Experimental results

Li2SO4(H2O) | measured | piezoelectric coefficient d14 0.7 pC/N
KH2PO4 (measured with d36 = -20.9) | measured | piezoelectric coefficient d14 1.3 pC/N
KH2AsO4 (298 K) | measured | piezoelectric coefficient d14 25 pC/N
KH2PO4 (293 K) | measured | piezoelectric coefficient d14 1.28 pC/N
Se (trigonal) | measured | piezoelectric coefficient d14 25 pC/N
NaClO3 (opposite sign convention or handedness) | measured | piezoelectric coefficient d14 2 pC/N
AlPO4 (berlinite) | measured | piezoelectric coefficient d14 1.55 pC/N